(SnSe)1.05MoSe2 (film, misfit layer compound) | lab-measured | unit cell c = 12.425 Å
NiSi (B31) | lab-measured | unit cell a = 5.19 Å, b = 3.33 Å, c = 5.628 Å
MoCoB (TiNiSi type) | lab-measured | unit cell a = 5.767 Å, b = 3.251 Å, c = 6.649 Å
BaAlBO3F2 | lab-measured | unit cell a = 4.888 Å, c = 9.403 Å
MnO2 (ramsdellite) | lab-measured | unit cell a = 4.533 Å
WO3 (monoclinic, room-temperature form, 298 K) | lab-measured | unit cell a = 7.3 Å, b = 7.53 Å, c = 7.68 Å
Zn(HSeO3)2(H2O)2 (earlier cell setting, described as ZnSe2O5·3H2O) | lab-measured | unit cell b = 6.89 Å, c = 8.38 Å
Dy (orthorhombic, low-temperature phase, stable below 86 K) | lab-measured | unit cell a = 3.595 Å, b = 6.183 Å, c = 5.677 Å
Fe (Im-3m, α, 979 K) | lab-measured | unit cell a = 2.892 Å
Rh0.39Cr0.61 (P63/mmc, ε hcp, quenched from 800 °C) | lab-measured | unit cell a = 2.665 Å, c = 4.281 Å
Ti0.59Cr0.41B2 (ceramic, composition by EDX, 298 K) | lab-measured | unit cell a = 3.007 Å, c = 3.155 Å
Cd3(P3O9)2(H2O)10 | lab-measured | unit cell a = 9.424 Å, b = 17.87 Å, c = 7.762 Å
Co2VSn (Fm-3m, L2_1) | lab-measured | unit cell a = 5.98 Å
FePSe3 (R3, FePSe3 type) | lab-measured | unit cell a = 6.265 Å
SrYb2O4 (CaFe2O4 type, Pnma setting) | lab-measured | unit cell a = 9.98 Å, b = 3.345 Å, c = 11.73 Å
Tl2Ba2Ca3Cu4O12 (I4/mmm) | lab-measured | unit cell a = 3.85 Å, c = 42.26 Å
Er3F(Si3O10) (fluorthalenite type) | lab-measured | unit cell a = 7.279 Å, b = 11.07 Å, c = 10.352 Å
MgB2 (P6/mmm, AlB2 type) | lab-measured | unit cell a = 3.083 Å, c = 3.521 Å
CeSi (FeB type) | lab-measured | unit cell a = 8.306 Å, b = 3.967 Å, c = 5.978 Å
Pt2Y (Fd-3m, C15 Cu2Mg type) | lab-measured | unit cell a = 7.607 Å
Gd0.5Ba0.5CoO3 (powder) | lab-measured | unit cell a = 11.72 Å, b = 11.632 Å, c = 7.539 Å
Ca2Al(OH)6Cl(H2O)2 (R-3, Friedel's salt, R-3) | lab-measured | unit cell a = 5.749 Å, c = 23.492 Å
NaAlGe3O8 (orthorhombic, isotypic with orthorhombic CaAl2Si2O8) | lab-measured | unit cell a = 8.428 Å, b = 8.901 Å, c = 4.955 Å
Dy5Ir4Si10 (P4/mbm, Sc5Co4Si10 type) | lab-measured | unit cell a = 12.577 Å, c = 4.234 Å